Laboratory data

formula, source, static permittivity
Sm2O3 (film), lab-measured, 15
Sr0.5Ba0.5Nb2O6 (approximate value), lab-measured, 500
"PbTiO3 (film, (001) epitaxial film on Pt/MgO, along c)", lab-measured, 97
"EuW0.5Ti1.5O6 (ceramic, microwave frequency)", lab-measured, 38.6
"Ba3ZnTa2O9 (ceramic, perovskite, 1 mol% Mn added, at 11.4 GHz)", lab-measured, 30
"HfO2 (film, spray-pyrolysed sol-gel film)", lab-measured, 18.5
"Pb0.3Ca0.7Fe0.15Nb0.15Ti0.7O3 (ceramic, at 2.7 GHz)", lab-measured, 172.7
AgBr (used in low-temperature polaron analysis), lab-measured, 10.6